Values from experiment

CuO (for Cu-O) | experimental | bond length 1.96 Å
AuCl3 (monoclinic, terminal Cl, for Au-Cl) | experimental | bond length 2.23 Å
InMo3Se3 (shortest intracluster distance, for Mo-Mo) | experimental | bond length 2.661 Å
Cu(NH3)6Br2 (tetragonal, four short bonds of elongated octahedron, for Cu-N) | experimental | bond length 2.1 Å
Mg2SiO4 (Fd-3m, spinel, tetrahedral site, for Si-O) | experimental | bond length 1.655 Å
CuFe2S3 (Pnma, cubanite, iron pairs across shared S-S edges, for Fe-Fe) | experimental | bond length 2.82 Å
K2MnF5(H2O) (shortest bonds of distorted octahedron, for Mn-F) | experimental | bond length 1.83 Å
CaAl2Si2O8 (anorthite, mean, tetrahedral Al, for Al-O) | experimental | bond length 1.747 Å
BaMg2Sb2 (P-3m1, Al2CaSi2 type, for Mg-Sb) | experimental | bond length 2.89 Å
(NH4)2PO3F(H2O) (for P-F) | experimental | bond length 1.586 Å
IrSb3 (Im-3, CoAs3 type (skutterudite), for Ir-Sb) | experimental | bond length 2.613 Å
MgBr2 (CdX2 type (layered), for Mg-Br) | experimental | bond length 2.735 Å
Hg2F2 (tetragonal, for Hg-Hg) | experimental | bond length 2.53 Å
PuBi (Fm-3m, NaCl type, for Pu-Bi) | experimental | bond length 3.18 Å
Be2B (Fm-3m, powder, CaF2 type, for Be-B) | experimental | bond length 2.01 Å
Ca5Si2O7(CO3)2 (tilleyite, average over silicate tetrahedra, for Si-O) | experimental | bond length 1.625 Å
CaSe (Fm-3m, rock-salt, for Ca-Se) | experimental | bond length 2.955 Å
ZnS (P63mc, wurtzite, for Zn-S) | experimental | bond length 2.339 Å
Sr2Fe0.92V0.08MoO6 (I4/m, powder, double perovskite, Mo-O(1), 2 bonds per octahedron, for Mo-O, 300 K) | experimental | bond length 1.965 Å
Zn(NH2)2 (tetrahedral metal coordination, for Zn-N) | experimental | bond length 2.028 Å
Nd2CuO4 (T', for Cu-O) | experimental | bond length 1.97 Å
ZnFe(SO4)2(OH)(H2O)4 (chaidamuite, mean over second FeO6 octahedron, for Fe-O) | experimental | bond length 2.011 Å
Ca2P2O7 (P41, β, mean over first seven-coordinated metal site, metastable phase, for Ca-O, 298 K) | experimental | bond length 2.43 Å
V8O15 (P-1, Magnéli phase, triclinic, V1-V2 sites, between chains, metallic phase, for V-V, 298 K) | experimental | bond length 2.78 Å
Ar (Fm-3m, fcc, for Ar-Ar) | experimental | bond length 3.8 Å
HgCl2 (for Hg-Cl) | experimental | bond length 2.28 Å
GeTe (R3m, rhombohedral, three shorter bonds of distorted octahedron, for Ge-Te) | experimental | bond length 2.83 Å
SrCO3 (Pnma, strontianite, aragonite type, shortest of two C-O distances, for C-O) | experimental | bond length 1.29 Å
Li2SiO3 (Cmc21, terminal O, for Si-O) | experimental | bond length 1.59 Å
Mg3Al2Si3O12 (Ia-3d, pyrope (garnet), octahedral site, for Al-O) | experimental | bond length 1.886 Å
CaMgSi2O6 (C2/c, diopside, to O3 site, longer bridging bond, for Si-O) | experimental | bond length 1.69 Å
Gd5(BO3.66F0.34)3F (P63/m, apatite type, shortest B-O bond (B-O2), O/F ratio assigned by charge balance, for B-O, 293 K) | experimental | bond length 1.41 Å